Laboratory data

As measured, TlBa2Ca2Cu3O9 (P4/mmm) is found to have a superconducting temperature of 116 K.

Ti55Nb30Si15 (amorphous) was studied experimentally, and its superconducting temperature equals 4.9 K.

As measured, Tl2Ba2Ca2Cu3O10 (tetragonal 2223) is found to have a superconducting temperature of 125 K.

La1.92Sr0.08CuO4 (oxygen content 4+delta) was studied experimentally, and its superconducting temperature equals 19.5 K.

BaPb0.7Bi0.3O3 (I4/mcm, tetragonal perovskite, approximate, maximum of the composition series) was studied experimentally, and its superconducting temperature equals 13 K.

As measured, HgBa2Ca3Cu4O10 (Hg-1234, oxygen content nominal) is found to have a superconducting temperature of 125 K.

As measured, Ta0.025Ti0.975 (hexagonal) is found to have a superconducting temperature of 1.3 K.

As measured, LaRh3 (P63/mmc, CeNi3 type) is found to have a superconducting temperature of 2.6 K.

As measured, Bi2Sr2Ca2Cu3O10 (ceramic, 2223, zero resistance, Pb partly substituted for Bi) is found to have a superconducting temperature of 106 K.

Tc (hexagonal) was studied experimentally, and its superconducting temperature equals 7.8 K.

NbN (film, 10 nm thick granular film) was studied experimentally, and its superconducting temperature equals 9.2 K.

As measured, RuSr1.5Ca0.5PbCu2O8 (ceramic, tetragonal Ru-1212 type, zero resistance; oxygen deficient, 8-delta) is found to have a superconducting temperature of 20 K.

ErRh4B4 (upper transition; superconductivity lost again at 0.75 K) was studied experimentally, and its superconducting temperature equals 8.7 K.

As measured, Al3Nb (I4/mmm, tI8 (Al3Ti type)) is found to have a superconducting temperature of 0.64 K.

As measured, Tl2Ba2Ca2Cu3O10 (Tl-2223, magnetic onset in 2.5 mT) is found to have a superconducting temperature of 114 K.

As measured, La (cubic) is found to have a superconducting temperature of 5.9 K.

Ce2PdIn8 (powder) was studied experimentally, and its superconducting temperature equals 0.64 K.

EuBa2Cu3O7.01 (orthorhombic 1-2-3, zero resistance) was studied experimentally, and its superconducting temperature equals 88 K.

La0.8Th0.2C1.4 (I-43d, Pu2C3 type, carbon content 1.4±0.1; high-pressure synthesis) was studied experimentally, and its superconducting temperature equals 14.1 K.

As measured, Bi2Sr2Ca0.6Y0.4Cu2O8.29 is found to have a superconducting temperature of 64 K.

Bi2Sr2CaCu2O8 (tetragonal, 2212) was studied experimentally, and its superconducting temperature equals 84 K.

As measured, Nb3Si (amorphous, film, sputtered or co-evaporated metallic glass) is found to have a superconducting temperature of 3.9 K.

YBa2Cu3O7 (slightly oxygen deficient, x below 0.1) was studied experimentally, and its superconducting temperature equals 93 K.

YBa2Cu3O7 (ceramic, maximum negative slope of anomaly) was studied experimentally, and its superconducting temperature equals 92.5 K.